{"formula": "Ru (hcp, average of the two near-neighbour distances, for Ru-Ru, 298 K)", "source": "measured", "bond length [Å]": 2.67}
{"formula": "Pr (Im-3m, β, bcc (A2), for Pr-Pr, 1094 K)", "source": "measured", "bond length [Å]": 3.58}